formula & method & band gap [eV] \\
\hline
VI3 (bulk) & experiment & 0.7 \\
FeP4 (P21/c, monoclinic, thermal gap, twice the resistivity activation energy, resistivity vs temperature, 300 K) & experiment & 0.3 \\